Values from experiment

According to lab measurements, LuPd2Ge (YPd2Si type) has a unit cell of a = 7.189 Å, b = 7.049 Å, c = 5.512 Å.

In the laboratory, Li2CoSiO4 (Pbn2_1) shows a unit cell of a = 6.26 Å, b = 10.689 Å, c = 4.929 Å.

According to lab measurements, Ni(OH)2 (powder, β) has a unit cell of a = 3.108 Å.

In the laboratory, Cs2SO4 (beta-K2SO4 type) shows a unit cell of a = 6.24 Å, b = 10.93 Å, c = 8.23 Å.

In the laboratory, AlSb (F-43m, zincblende, 298 K) shows a unit cell of a = 6.142 Å.

In the laboratory, BaFI (P4/nmm, PbFCl type) shows a unit cell of a = 4.66 Å.

According to lab measurements, CdCu2 (P63/mmc, C14) has a unit cell of a = 4.96 Å, c = 7.98 Å.

In the laboratory, SmHg3 (P63/mmc, Ni3Sn type) shows a unit cell of a = 6.632 Å, c = 4.9 Å.

In the laboratory, Cs6P6O18 (cubic, space group unknown) shows a unit cell of a = 25.16 Å.

In the laboratory, Ba8.02Ga16.34Sn29.15Sb0.51 (I-43m, type-VIII clathrate, Sn flux, 300 K) shows a unit cell of a = 11.569 Å.

According to lab measurements, Pb5Bi2Te2S6 (hitachiite, trigonal) has a unit cell of a = 4.22 Å, c = 27.02 Å.

In the laboratory, Tl2Ba2Ca2Cu3O10 (tetragonal, 2223) shows a unit cell of a = 3.85 Å, c = 35.88 Å.

In the laboratory, TaTe4 (orthorhombic, high-pressure modification) shows a unit cell of a = 3.618 Å, b = 13.272 Å, c = 8.685 Å.

In the laboratory, La3InN (cubic) shows a unit cell of a = 5.128 Å.

According to lab measurements, PtO (P42/mmc, B17 type) has a unit cell of a = 3.04 Å, c = 5.33 Å.

According to lab measurements, PbNb2O6 (tetragonal tungsten bronze type, paraelectric phase, stable above 570 C) has a unit cell of a = 12.56 Å, c = 3.925 Å.

According to lab measurements, Na2MoO4(H2O)2 (orthorhombic) has a unit cell of a = 10.566 Å, b = 13.892 Å, c = 8.482 Å.

In the laboratory, PbWO4 (tetragonal) shows a unit cell of a = 5.451 Å, c = 12.034 Å.

In the laboratory, FeOOH (δ, disordered CdI2 type) shows a unit cell of a = 2.941 Å, c = 4.58 Å.

In the laboratory, CaFe4Al8 (I4/mmm, ThMn12 type) shows a unit cell of a = 8.85 Å, c = 4.89 Å.

According to lab measurements, YbCo6Ge6 (P6/mmm, YCo6Ge6 type) has a unit cell of a = 5.078 Å, c = 3.91 Å.

In the laboratory, FeWO4 (wolframite, 298 K) shows a unit cell of a = 4.732 Å, b = 5.708 Å, c = 4.965 Å.

In the laboratory, TaN (powder, ε, hexagonal) shows a unit cell of a = 5.185 Å, c = 2.908 Å.

In the laboratory, Tb2Ni2Ga (Mo2NiB2 type) shows a unit cell of a = 5.369 Å, b = 8.338 Å, c = 4.175 Å.